Measured properties

Researchers measured Mn0.00343Cu0.99657 (slow-cooled solid solution) and found that its Curie-Weiss temperature is 2 K.
When Ce2Sb (for Ce) is measured, the Curie-Weiss temperature is -57 K.
Researchers measured PrNi2 (Fd-3m, C15 (MgCu2 type)) and found that its Curie-Weiss temperature is -1 K.
Researchers measured YBa2(Cu0.91Fe0.09)3O7.1 (superconducting sample, fit above Tc at 300 Oe with temperature-independent term) and found that its Curie-Weiss temperature is 2.8 K.
When Eu0.95Gd0.05Se (3.9e+19 carriers per cm³) is measured, the Curie-Weiss temperature is 35 K.
When MnWO4 (high-temperature Curie-Weiss fit with temperature-independent term) is measured, the Curie-Weiss temperature is -73 K.
Researchers measured Cd0.2Co0.85Ti0.05Fe1.9O4 (Fd-3m, spinel) and found that its Curie-Weiss temperature is 748 K.
When EuCd5 (P6/mmm, CaCu5 type) is measured, the Curie-Weiss temperature is 6 K.
Researchers measured GdCl3 and found that its Curie-Weiss temperature is 2.6 K.
When NiSiF6(H2O)6 (total, including crystal-field splitting contribution) is measured, the Curie-Weiss temperature is 0.1 K.
When Mn5Ge3 (P63/mcm, hexagonal Mn5Si3 (D8_8) type) is measured, the Curie-Weiss temperature is 335 K.
Researchers measured NiCl2 (Curie-Weiss fit above about 138 K) and found that its Curie-Weiss temperature is 67 K.